| formula | refractive index, experimental |
|---|---|
| Ca2B5O9(OH)(H2O) (P-1, at 589 nm, tyretskite, least principal value) | 1.637 |
| KNb0.37Ta0.63O3 (at 633 nm, cubic, 293 K) | 2.29 |
| SrBr2(H2O)6 (at 589 nm, in the basal plane) | 1.557 |
| Na2Ti2Si2O9 (Pbcn, at 589 nm, lorenzenite, greatest principal value) | 2.03 |
| SrAl4O7 (at 589 nm, greatest principal value) | 1.64 |
| Pt(NH3)3Br2 (greatest principal value) | 1.829 |
| KGa(SO4)2(H2O)12 (at 718 nm, alum, relative to air, 292 to 298 K) | 1.4612 |
| GaAs (at 546.1 nm) | 4.05 |
| CaAl2Si2O8 (at 589 nm, anorthite, least principal value) | 1.577 |
| (CuO)2(UO3)2(H2O)5 (at 589 nm, vandenbrandite, least principal value) | 1.77 |
| AlN (typical of several measurements) | 2.15 |
| Na7Al(CO3)2(HCO3)2F4 (at 589 nm, barentsite, middle principal value) | 1.479 |
| Ce2(MoO4)3 (at 533 nm, tetragonal, in the basal plane) | 2.0512 |
| InAs (at 10600 nm, 298 K) | 3.4 |
| CaSiO3 (at 589 nm, β, wollastonite, triclinic, middle principal value) | 1.6256 |
| Be3Al2Si6O18 (P6/mcc, beryl, approximate average for gem material) | 1.58 |
| Mg3B7O13Cl (at 589 nm, boracite, middle principal value) | 1.662 |
| Al2BeO4 (Pnma, at 589 nm, chrysoberyl, approximate, natural mineral, greatest principal value) | 1.756 |
| MgFe2(OH)2(PO4)2(H2O)8 (at 589 nm, middle principal value) | 1.637 |
| HfO2 (film, at 400 nm, sol-gel dip coating, crystalline) | 2.04 |
| TiO2 (P42/mnm, at 660 nm, rutile, along c) | 2.8535 |
| NaK3FeCl6 (at 589 nm, greatest principal value) | 1.5894 |
| Mn5Si5O15 (P-1, at 589 nm, vittingeite, middle principal value) | 1.733 |
| CaMgSi2O6 (C2/c, at 656.3 nm, diopside, natural crystal from Ala, not iron-free, middle principal value) | 1.6744 |
| Be3Al2(SiO3)6 (at 589.3 nm, beryl, approximate, varies between samples, in the basal plane) | 1.581 |
| Na2BaTi2(Si2O7)2 (at 589 nm, batisite, middle principal value) | 1.732 |
| AlP (F-43m, at 520 nm, zincblende, near band-gap wavelength) | 3 |
| Zn2AsO4(OH) (at 589 nm, paradamite, middle principal value) | 1.771 |
| NH4Ce(SO4)2(H2O) (least principal value) | 1.603 |
| LiInS2 (at 10600 nm, least principal value) | 2.0229 |
| NaCl (at 546.1 nm, rock salt, relative to air, 293 K) | 1.5474 |
| YPO4 (at 589 nm, xenotime, mineral) | 1.72 |